Laboratory data

Researchers measured BaSn3 (298 K) and found that its formation enthalpy is -46 kcal/mol.

When Ta2N (hexagonal L'3, 298 K) is measured, the formation enthalpy is -65 kcal/mol.

Researchers measured Ca5(IO6)2 and found that its formation enthalpy is -915 kcal/mol.

When UBrCl3 (relative to gaseous Br2 or I2, inferred from tabulated entropies, 298 K) is measured, the formation enthalpy is -242 kcal/mol.

Researchers measured Zr5Si3 (hexagonal) and found that its formation enthalpy is -147 kcal/mol.

Researchers measured Li2O2 (298 K) and found that its formation enthalpy is -152 kcal/mol.

Researchers measured NH4Cl (sal ammoniac) and found that its formation enthalpy is -75 kcal/mol.

When BeCl2 (298 K) is measured, the formation enthalpy is -118 kcal/mol.

When ThS1.029 (298.15 K) is measured, the formation enthalpy is -97 kcal/mol.

Researchers measured NaAlSi3O8 (high albite) and found that its formation enthalpy is -940 kcal/mol.

When ZrO2 is measured, the formation enthalpy is -266 kcal/mol.

When Cd (α, relative to gamma Cd, 298 K) is measured, the formation enthalpy is -0.14 kcal/mol.